Measured properties

compound, source, static permittivity
PrAlO3 (perovskite), experimental, 25
"LiNbO3 (constant strain, along c)", experimental, 28
"Al2O3 (ceramic, commercial 99% alumina ceramic, at 1 MHz, 298 K)", experimental, 9.35
"Ba0.85Ca0.15Ti0.9Zr0.1O3 (ceramic, poled ceramic)", experimental, 2892
"Bi6Zn2Nb4O21 (ceramic, monoclinic zirconolite-like pyrochlore, approximate value)", experimental, 80
"AgBr (Fm-3m, rock salt)", experimental, 12.2
BeO (99.5% pure), experimental, 6.7
"Ba0.94Sr0.06Zr0.18Ti0.82O3 (film, at 200 Hz, 3 um thick)", experimental, 1119